When UPt3 (P63/mmc, SnNi3 type) is measured, the superconducting temperature is 0.55 K.

When YBa2Cu3O7 (transition midpoint) is measured, the superconducting temperature is 94 K.